What is the forbidden gap of Ag₂Te? It is 0.06 eV.

Ag₂S (monoclinic) is characterized by a forbidden gap of approximately 1.0 eV.

Another example is AgTlS₂, with a forbidden gap of about 1.1 eV.

For AgF, the forbidden gap is 2.8 eV.

AgGaGe₂Se₆ possesses a forbidden gap of 2.15 eV.

The forbidden gap of UAgCu₄ is 0 eV, as it is metallic.